Task: give the experimental result for Cu2(OH)AsO4 (P212121, at 589 nm, olivenite, greatest principal value).
Answer: refractive index 1.863

Task: give the experimental result for Al2O3 (R-3c, at 589 nm, corundum, in the basal plane).
Answer: refractive index 1.772